CNI (298 K) | measured | formation enthalpy 40 kcal/mol